Laboratory data

In the laboratory, UPt3 (hexagonal, from lattice parameters) shows a density of 19.4 g/cm³. According to lab measurements, Sr(OH)2(H2O)8 (P4/mcc, tetragonal) has a density of 1.91 g/cm³. According to lab measurements, SiC (powder, reinforcement particulate) has a density of 3.2 g/cm³. In the laboratory, CaY2Mg2Ge3O12 (Ia-3d, garnet) shows a density of 4.809 g/cm³. In the laboratory, Cu5FeS4 (bornite, from specific gravity of mineral) shows a density of 5.1 g/cm³. According to lab measurements, Yb2Pd3Ge5 (Ibam, powder, U2Co3Si5 type, X-ray density, 298 K) has a density of 9.23 g/cm³. According to lab measurements, PbBr2 has a density of 6.68 g/cm³. According to lab measurements, W (drawn) has a density of 19 g/cm³. According to lab measurements, HgTlSb4S7 (vaughanite, calculated from the unit cell) has a density of 5.62 g/cm³. In the laboratory, CuS (covellite, from specific gravity) shows a density of 4.68 g/cm³. In the laboratory, Ca5(PO4)3OH (hydroxyapatite, theoretical full density) shows a density of 3.156 g/cm³. In the laboratory, SiO2 (amorphous, film, wet thermal oxide, 425 nm thick) shows a density of 2.2 g/cm³. According to lab measurements, SiC (P63mc, 2H wurtzite, X-ray density) has a density of 3.2 g/cm³. In the laboratory, Mg(MnO4)2(H2O)6 (Pmn21) shows a density of 2.18 g/cm³. In the laboratory, P2O5 (amorphous, glass, 78 K) shows a density of 2.422 g/cm³. According to lab measurements, Al2O3 (commercial alumina fibre, 20 um diameter) has a density of 3.95 g/cm³. According to lab measurements, Ca3Fe2(SiO4)3 (andradite, natural gem, from specific gravity) has a density of 3.85 g/cm³. According to lab measurements, Ca(IO3)2 (lautarite) has a density of 4.59 g/cm³. In the laboratory, KFeSi2O6 (Fe-leucite, pseudo-isometric) shows a density of 2.59 g/cm³. According to lab measurements, EuB6 has a density of 4.99 g/cm³. In the laboratory, EuTe (cubic) shows a density of 6.48 g/cm³. In the laboratory, Th(SO4)2(H2O)8 (monoclinic) shows a density of 2.8 g/cm³. In the laboratory, Be (hex) shows a density of 1.85 g/cm³. According to lab measurements, BiOI (tetragonal, 298 K) has a density of 7.92 g/cm³.